TaBe12 (tetragonal) | measured | density 4.2 g/cm³
LuSF (P63/mmc, hexagonal β) | measured | density 6.7 g/cm³